Values from experiment

## GaAs
Measured results
elastic constant C11: 119 GPa

## Zn (P63/mmc, hcp, 500 K)
Measured results
elastic constant C11: 146 GPa

## Pb
Measured results
elastic constant C11: 55 GPa

## BaSO4 (barite, 298 K)
Measured results
elastic constant C11: 88 GPa

## Y (75 K)
Measured results
elastic constant C11: 83 GPa

## GaSe
Measured results
elastic constant C11: 106 GPa

## LiNbO3 (R3c)
Measured results
elastic constant C11: 203 GPa

## NaI (Fm-3m, NaCl type, 298 K)
Measured results
elastic constant C11: 30 GPa

## PbMoO4 (tetragonal, 298 K)
Measured results
elastic constant C11: 109 GPa

## RbH2PO4 (tetragonal, 299 K)
Measured results
elastic constant C11: 67 GPa

## Mg3Al2Si3O12 (pyrope, garnet, 298 K)
Measured results
elastic constant C11: 296 GPa

## CsBr (293 K)
Measured results
elastic constant C11: 31 GPa

## CsCl (293 K)
Measured results
elastic constant C11: 36 GPa

## BaF2 (cubic, 293 K)
Measured results
elastic constant C11: 91 GPa

## Nb (bcc)
Measured results
elastic constant C11: 242 GPa

## Mg2SiO4 (γ, ringwoodite, spinel, 298 K)
Measured results
elastic constant C11: 327 GPa

## LiBr (Fm-3m, NaCl type, 300 K)
Measured results
elastic constant C11: 39 GPa

## BaF2 (Fm-3m, CaF2 type, 295 K)
Measured results
elastic constant C11: 89 GPa

## Cu2MnAl (bcc, 298 K)
Measured results
elastic constant C11: 135 GPa

## La3Ga5SiO14 (langasite)
Measured results
elastic constant C11: 189 GPa

## Mg (adiabatic, 298 K)
Measured results
elastic constant C11: 60 GPa

## TeO2 (paratellurite, 298 K)
Measured results
elastic constant C11: 53 GPa

## CaSO4 (anhydrite, 298 K)
Measured results
elastic constant C11: 94 GPa

## Zr (P63/mmc, α (hcp), adiabatic, 298 K)
Measured results
elastic constant C11: 144 GPa